The energy gap is 3.04 eV for Cs2PbI2Cl2 and 2.8 eV for caesium tin chloride.